Laboratory data

Si3N4 (amorphous, film, thin film) | measured | thermal conductivity 4.5 W/(m K)
Sb (298 K) | measured | thermal conductivity 24 W/(m K)
WC (hexagonal) | measured | thermal conductivity 110 W/(m K)
AlN (ceramic, typical commercial ceramic) | measured | thermal conductivity 170 W/(m K)
Ag9TlTe5 (298 K) | measured | thermal conductivity 0.23 W/(m K)
Ru0.5Pd0.5Sb3 (Im-3, skutterudite, lattice part, approximate) | measured | thermal conductivity 1.4 W/(m K)
CeO2 (ceramic, 300 K) | measured | thermal conductivity 12 W/(m K)
SiC (ceramic) | measured | thermal conductivity 126 W/(m K)
Bi2Te3 (p-type, 300 K) | measured | thermal conductivity 1.7 W/(m K)
SiC (ceramic, pressureless sintered, 873 K) | measured | thermal conductivity 55 W/(m K)
MgO (ceramic, 373 K) | measured | thermal conductivity 36 W/(m K)
Pb0.99965In0.00035Te0.99965I0.00035 (polycrystal, 6.6e+18 carriers per cm³, total, n-type, spark plasma sintered, 300 K) | measured | thermal conductivity 2.4 W/(m K)
BeO (ceramic, 99.6% pure, 373 K) | measured | thermal conductivity 190 W/(m K)
Be (293 K) | measured | thermal conductivity 218.11 W/(m K)
SiO2 (amorphous, quartz glass, 300 K) | measured | thermal conductivity 1.36 W/(m K)
CuCl (F-43m, sphalerite, 300 K) | measured | thermal conductivity 0.8 W/(m K)